CaMgSi2O6 (C2/c, pyroxene (diopside)) was studied experimentally, and its longitudinal speed of sound equals 7.84 km/s.
PbF2 (Fm-3m, polycrystal, fluorite) was studied experimentally, and its longitudinal speed of sound equals 3.43 km/s.